Values from experiment

Experiments find that Pt (Fm-3m, isothermal) has a bulk modulus of 277 GPa.
Experiment gives MgO (Fm-3m, periclase, isothermal, 298 K) a bulk modulus of 159.9 GPa.
Experiment gives NiFe2O4 (trevorite, spinel, adiabatic) a bulk modulus of 182.3 GPa.
Experiments find that Ni (extrapolated to 0 K) has a bulk modulus of 188 GPa.
Experiments find that USb (6-coordinate) has a bulk modulus of 62 GPa.
Experiment gives Ta (Birch equation fit, 300 K) a bulk modulus of 212 GPa.
Experiment gives KCl0.618Br0.382 (adiabatic, 523 K) a bulk modulus of 15.28 GPa.
Experiment gives CaB2Si2O8 (danburite, isothermal, K' fixed at 4) a bulk modulus of 113.6 GPa.
Experiment gives TlBr (from single-crystal elastic constants, 450 K) a bulk modulus of 19.9 GPa.
Experiments find that Pb0.824Tl0.176 (from single-crystal elastic constants, 77 K) has a bulk modulus of 45.4 GPa.
Experiments find that Pr (isothermal) has a bulk modulus of 30.2 GPa.
Experiments find that BaO (Fm-3m, NaCl type) has a bulk modulus of 69 GPa.
Experiments find that LiF (from single-crystal elastic constants, 220 K) has a bulk modulus of 67.1 GPa.
Experiment gives SiO2 (amorphous) a bulk modulus of 36.9 GPa.
Experiment gives Mo (from measured single-crystal stiffnesses, 180 K) a bulk modulus of 269.9 GPa.
Experiments find that Al (approximate or average value) has a bulk modulus of 78 GPa.
Experiments find that Ag (fcc, low-temperature limit) has a bulk modulus of 108.72 GPa.
Experiment gives Fe (Im-3m, α, 298 K) a bulk modulus of 169 GPa.
Experiments find that RbI (Fm-3m, rock salt, isothermal, 298 K) has a bulk modulus of 10.53 GPa.
Experiments find that Y3Al5O12 (Ia-3d, garnet, from measured elastic constants) has a bulk modulus of 187 GPa.
Experiments find that Li2S (Fm-3m, anti-CaF2 type) has a bulk modulus of 52 GPa.
Experiments find that Li (Im-3m, bcc) has a bulk modulus of 13 GPa.
Experiments find that C (Fd-3m, diamond, 298 K) has a bulk modulus of 443 GPa.
Experiments find that Ca1.44Mg0.84Fe0.69Mn0.03Al2Si3O12 (garnet, adiabatic, 298 K) has a bulk modulus of 170.4 GPa.